{"formula": "Cu (99.90% pure)", "source": "lab-measured", "Young's modulus [GPa]": 125}
{"formula": "Zn (polycrystal, textured sheet rolled to 2.27 mm, along transverse direction)", "source": "lab-measured", "Young's modulus [GPa]": 99.047}
{"formula": "Al2O3 (R-3c, sapphire)", "source": "lab-measured", "Young's modulus [GPa]": 435}
{"formula": "Mg (773 K)", "source": "lab-measured", "Young's modulus [GPa]": 35}
{"formula": "Ni3Sn4", "source": "lab-measured", "Young's modulus [GPa]": 133}
{"formula": "Fe (approximate representative value)", "source": "lab-measured", "Young's modulus [GPa]": 210}
{"formula": "Ta (polycrystal, commercially pure, electron-beam melted, 1023 K)", "source": "lab-measured", "Young's modulus [GPa]": 160}
{"formula": "Gd3Sc2Ga3O12 (Ia-3d, garnet)", "source": "lab-measured", "Young's modulus [GPa]": 205}
{"formula": "Ag (Fm-3m, fcc, annealed, 298 K)", "source": "lab-measured", "Young's modulus [GPa]": 82}
{"formula": "Ba8Al15Si31 (sample A, density 3.196 g/cm3, 298 K)", "source": "lab-measured", "Young's modulus [GPa]": 97.75}
{"formula": "W (wire filament)", "source": "lab-measured", "Young's modulus [GPa]": 407}
{"formula": "B4C (rhombohedral, 298 K)", "source": "lab-measured", "Young's modulus [GPa]": 445}
{"formula": "Al2O3 (ceramic, ceramic of density 3.90 g/cm3)", "source": "lab-measured", "Young's modulus [GPa]": 372}
{"formula": "Al87Fe7.7Gd5.3 (amorphous)", "source": "lab-measured", "Young's modulus [GPa]": 51}
{"formula": "Au (cold rolled 50%)", "source": "lab-measured", "Young's modulus [GPa]": 82.7}
{"formula": "SiO2 (amorphous, synthetic quartz glass)", "source": "lab-measured", "Young's modulus [GPa]": 71.98}
{"formula": "Ti (P63/mmc, hcp)", "source": "lab-measured", "Young's modulus [GPa]": 106}
{"formula": "Cu0.546Ni0.193Zn0.261 (polycrystal, 298 K)", "source": "lab-measured", "Young's modulus [GPa]": 132.5}
{"formula": "Al65Cu20Fe15 (quasicrystal, 298 K)", "source": "lab-measured", "Young's modulus [GPa]": 168}
{"formula": "BeO (ceramic, substrate ceramic with traces of glass)", "source": "lab-measured", "Young's modulus [GPa]": 345}
{"formula": "Al (polycrystal, worked)", "source": "lab-measured", "Young's modulus [GPa]": 70.5}
{"formula": "WSe2 (suspended flake, 12 layers, in the basal plane)", "source": "lab-measured", "Young's modulus [GPa]": 167.9}
{"formula": "Zn (P63/mmc, hcp, 293 K)", "source": "lab-measured", "Young's modulus [GPa]": 100}
{"formula": "C (graphite, along c, 298 K)", "source": "lab-measured", "Young's modulus [GPa]": 35.6}
{"formula": "CaLa2S4 (I-43d, ceramic, cubic Th3P4 type)", "source": "lab-measured", "Young's modulus [GPa]": 96}
{"formula": "Ta (350.3 K)", "source": "lab-measured", "Young's modulus [GPa]": 211.11}
{"formula": "SiO2 (quartz, x-cut)", "source": "lab-measured", "Young's modulus [GPa]": 80}
{"formula": "AlN (ceramic, specific gravity 3.03-3.20)", "source": "lab-measured", "Young's modulus [GPa]": 343.23}
{"formula": "SiO2 (quartz, transverse piezoelectric effect)", "source": "lab-measured", "Young's modulus [GPa]": 77.3}
{"formula": "ZrO2 (ceramic, commercial gauge block ceramic)", "source": "lab-measured", "Young's modulus [GPa]": 206}
{"formula": "Al2O3 (R-3c, ceramic, α, 99% alumina ceramic, 298 K)", "source": "lab-measured", "Young's modulus [GPa]": 370}
{"formula": "HfN (ceramic, stoichiometric, porosity unknown, 298 K)", "source": "lab-measured", "Young's modulus [GPa]": 420}